Experimental results

formula	static permittivity (measured)
CoNb2O6 (eps33, at 5-500 kHz, along c, 298 K)	33
SiC (α, static (0 Hz))	9.7
CaO	12
PbTiO3 (film, approximate, insulator layer in electroluminescent display)	200
SiO2 (amorphous, film, thermally grown oxide on Si)	3.9
SiC (6H, 300 K)	10
K0.472625Na0.472625Li0.04975Ba0.005Sb0.04975Nb0.94525Ti0.005O3 (ceramic, perovskite, at 10 kHz)	1100
CdS (P63mc, wurtzite, low frequency, along c)	9.1
Ca0.2Li0.4Nd0.4TiO3 (ceramic, at microwave frequency)	110
Na0.46K0.04Bi0.5TiO3 (rhombohedral, unpoled, at 1 kHz, along [001], 298 K)	805
MnS (α)	20
KTiOAsO4 (orthorhombic, unclamped, along axis 1)	12
KMg3AlSi3O10F2 (fluorophlogopite, at 1 MHz, synthetic mica, 298 K)	6.5
Si (resistivity 10 ohm m)	12
ThO2 (Ca-doped, above dipolar relaxation frequency, 298 K)	16
NaNO2 (clamped, X2 polar axis, along X1)	5
Ba2Ti9O20 (ceramic, 1 mol% Mn-doped, annealed in O2, microwave frequency)	41
AlN (at 10 GHz)	8.8
CaCO3 (R-3c, calcite, at 1-10 kHz, along c, 293 K)	8
Sr3CoTa2O9 (ceramic, perovskite, microwave, about 7 GHz)	23
C	5.8
LiTaO3 (unclamped, along c)	44
LiNbO3 (clamped, congruent, doped 1.5 mol% ZrO2, along c, 298 K)	30
Ba0.5Sr1.5FeVO6 (double perovskite, 298 K)	251